Reported measurements

## Rb (low-temperature limit, calorimetric, 0 K)
Measured results
Debye temperature: 56 K

## CdSnAs2 (chalcopyrite, elastic)
Measured results
Debye temperature: 223 K

## W (from recoil-free fraction, 80-1067 K)
Measured results
Debye temperature: 336 K

## ThNi2.5Al2.5 (polycrystal, Haucke compound, calorimetric)
Measured results
Debye temperature: 396 K

## Re (low-temperature limit, calorimetric)
Measured results
Debye temperature: 430 K

## NH4Cl (Pm-3m, CsCl type, calorimetric)
Measured results
Debye temperature: 285 K

## Li (chosen to fit specific heat at 100-300 K, calorimetric, 100 to 300 K)
Measured results
Debye temperature: 430 K

## Fe60Co30Zr10 (amorphous, calorimetric)
Measured results
Debye temperature: 301 K

## Al (from elastic constants measured near 0 K, elastic)
Measured results
Debye temperature: 428 K

## Mg2SiO4 (α, elastic, 298 K)
Measured results
Debye temperature: 763 K

## Nd2Ce2O7 (ceramic, C-type rare earth structure, elastic)
Measured results
Debye temperature: 360 K

## SnSe (elastic)
Measured results
Debye temperature: 141 K

## Be (from specific heat between 1/3 and 2/3 of theta, calorimetric)
Measured results
Debye temperature: 900 K

## NaI (near 0 K, from T^3 law, calorimetric)
Measured results
Debye temperature: 164 K

## Te
Measured results
Debye temperature: 135 K

## MoS2 (Debye fit near T = 0.3 theta, calorimetric)
Measured results
Debye temperature: 290 K

## CsI (Pm-3m, CsCl type, elastic)
Measured results
Debye temperature: 115 K

## PbS (Fm-3m, rock-salt, 300 K)
Measured results
Debye temperature: 229 K

## SiC (P63mc, 4H)
Measured results
Debye temperature: 1300 K

## Ar (solid, low-temperature limit, calorimetric, 0 K)
Measured results
Debye temperature: 92 K

## Zn (P63/mmc, hcp)
Measured results
Debye temperature: 327 K

## Bi2Sr2Ca2Cu3O10 (calorimetric)
Measured results
Debye temperature: 260 K

## Au
Measured results
Debye temperature: 162 K

## Bi (rhombohedral, calorimetric, 298 K)
Measured results
Debye temperature: 116 K